Reported measurements

According to lab measurements, Cu (free-electron part, using optical mass) has a plasma energy of 9.3 eV.

According to lab measurements, Au (film, 120 nm annealed film on mica) has a plasma energy of 8.38 eV.

In the laboratory, V shows a plasma energy of 5.2 eV.

In the laboratory, RhSi (unscreened, approximate) shows a plasma energy of 1.4 eV.

According to lab measurements, YBa2Cu3O7 (along c) has a plasma energy of 0.5 eV.

According to lab measurements, Al has a plasma energy of 14.98 eV.

According to lab measurements, CsC8 (approximate, effective Drude value, E parallel to c, along c) has a plasma energy of 2 eV.

According to lab measurements, Cu (Drude model parameter) has a plasma energy of 8.8 eV.

In the laboratory, Al shows a plasma energy of 14.8 eV.

According to lab measurements, Cu has a plasma energy of 9.3 eV.

In the laboratory, RhSi (unscreened, free-carrier (Drude) response) shows a plasma energy of 1.39 eV.

In the laboratory, K0.3MoO3 (blue bronze, unscreened, light polarized parallel to b, along b, 300 K) shows a plasma energy of 2.7 eV.

According to lab measurements, Nd0.7Sr0.3MnO3 (effective Drude value, low temperature ferromagnetic state, reduced by polaronic effect) has a plasma energy of 0.57 eV.

According to lab measurements, K3C60 (approximate, Drude fit in far infrared) has a plasma energy of 1.5 eV.

According to lab measurements, FeTe0.55Se0.45 (free-carrier Drude component, normal state, in the basal plane, 295 K) has a plasma energy of 0.7935 eV.

In the laboratory, Au (Drude fit with constant interband permittivity) shows a plasma energy of 8.9 eV.

In the laboratory, RuO2 (Drude term of Drude-Lorentz fit, bulk) shows a plasma energy of 5.22 eV.

In the laboratory, Au shows a plasma energy of 8.83 eV.

In the laboratory, K0.3MoO3 (blue bronze, along b, 300 K) shows a plasma energy of 2.7 eV.

In the laboratory, Cu shows a plasma energy of 8.76 eV.

In the laboratory, KHgC8 (stage 2, in the basal plane) shows a plasma energy of 4.7 eV.

According to lab measurements, Cu (Drude plasma energy) has a plasma energy of 8.8 eV.

According to lab measurements, Cu has a plasma energy of 8.9 eV.

According to lab measurements, Ag (free-electron part after separating interband contribution) has a plasma energy of 9.2 eV.